Q: What density has been measured for MgSiO3 (Pbca, enstatite (orthorhombic), synthetic)?
A: 3.2 g/cm³.

Task: give the experimental result for B (amorphous).
Answer: density 2.3 g/cm³

Q: What density has been measured for Na2Fe2Ti6O16 (C2/m, freudenbergite, calculated from X-ray cell)?
A: 4 g/cm³.

Q: What density has been measured for ScN?
A: 4.2 g/cm³.

Q: What density has been measured for Na2B4O7(H2O)10 (borax)?
A: 1.7 g/cm³.

Task: give the experimental result for HgTe (F-43m, coloradoite, calculated from cell).
Answer: density 8.1 g/cm³

Task: give the experimental result for CoNb3S6 (P6322).
Answer: density 5.1 g/cm³

Q: What density has been measured for YF3 (orthorhombic)?
A: 5.1 g/cm³.

Q: What density has been measured for Al2O3 (θ, 293 K)?
A: 3.6 g/cm³.

Q: What density has been measured for LiI (Eu-activated, 6Li isotope)?
A: 4.1 g/cm³.

Q: What density has been measured for AgGaGe9Se20 (orthorhombic, calculated from X-ray cell)?
A: 4.6 g/cm³.

Q: What density has been measured for MgHPO4(H2O)7 (monoclinic, 288 K)?
A: 1.7 g/cm³.

Q: What density has been measured for Ge (α (cubic), 298 K)?
A: 5.3 g/cm³.

Task: give the experimental result for BeO (alpha, hexagonal).
Answer: density 3 g/cm³

Q: What density has been measured for ZnTe?
A: 5.6 g/cm³.

Q: What density has been measured for ZnAl2O4 (Fd-3m, spinel)?
A: 4.6 g/cm³.

Task: give the experimental result for Ce2SiO4Se (orthorhombic, 153 K).
Answer: density 6 g/cm³

Q: What density has been measured for Lu2Si2O7 (C2/m, thortveitite type, monoclinic)?
A: 6.2 g/cm³.

Q: What density has been measured for Ba4Fe38O60 (R-3m, U-type)?
A: 5.3 g/cm³.

Task: give the experimental result for Th (180 K).
Answer: density 12 g/cm³

Q: What density has been measured for PbCl2 (Pnma, cotunnite (Pnmb), 299 K)?
A: 5.9 g/cm³.

Task: give the experimental result for MnB (orthorhombic, theoretical density from lattice).
Answer: density 6.4 g/cm³

Q: What density has been measured for NaNO3 (nitratite)?
A: 2.3 g/cm³.

Task: give the experimental result for WB.
Answer: density 16 g/cm³